Values from experiment

Te (hexagonal) by measurement -> heat of fusion 4.18 kcal/mol
NaF by measurement -> heat of fusion 7 kcal/mol
ErI3 (hexagonal) by measurement -> heat of fusion 10 kcal/mol
BeAl2O4 by measurement -> heat of fusion 41.6 kcal/mol
Tm by measurement -> heat of fusion 4.015 kcal/mol
ScCl3 by measurement -> heat of fusion 16.1 kcal/mol
PbBr2 by measurement -> heat of fusion 4.53 kcal/mol
SbBr3 by measurement -> heat of fusion 3.51 kcal/mol